InSb (F-43m, (000) minimum) was studied experimentally, and its pressure slope of the gap equals 155 meV/GPa. As measured, Cd3P2 (from Kane-model analysis of transport data, n-type, transport under pressure) is found to have a pressure slope of the gap of 45 meV/GPa. As measured, GaP (indirect gap) is found to have a pressure slope of the gap of -16 meV/GPa. GaAs0.97P0.03 (direct gap, N-doped, 0-40 kbar, photoluminescence) was studied experimentally, and its pressure slope of the gap equals 107.4 meV/GPa. SmTe (Fm-3m, 4f-5d transition, optical spectra) was studied experimentally, and its pressure slope of the gap equals -119 meV/GPa. ZnS (F-43m, zinc-blende, direct gap, linear coefficient of quadratic fit, optical absorption, 298 K) was studied experimentally, and its pressure slope of the gap equals 67.2 meV/GPa. As measured, HgTe (signed Gamma6-Gamma8 gap E0, inverted (negative)) is found to have a pressure slope of the gap of 80 meV/GPa. As measured, GaN (P63mc, wurtzite, linear coefficient of quadratic fit, 298 K) is found to have a pressure slope of the gap of 47 meV/GPa.